Reported measurements

composition	Poisson's ratio (experimental)
Fe3O4 (polycrystal, cubic, polycrystal average from single-crystal data, 293 K)	0.263
Cu (rolled)	0.343
GaAs (F-43m, sphalerite)	0.29
Si3N4 (ceramic, hot-isostatic pressed, commercial grade)	0.26
Ca5(PO4)3OH (hydroxyapatite, mineral)	0.27
ScH1.99 (298 K)	0.261
Mg2Pb	0.21
Mg (polycrystal, drawn, annealed)	0.32
LiH (polycrystal, 7Li isotope, 298 K)	0.086
Tl (298 K)	0.416
SrMoO4 (Hill average from single-crystal elastic constants)	0.301
SiC (ceramic, reaction bonded, density 3210 kg/m3)	0.17
Y2O3 (293 K)	0.298
TiC (-S12/S11 from single-crystal elastic constants, along [100], 298 K)	0.19
BeAl2O4	0.3
Ge25Se75 (amorphous)	0.24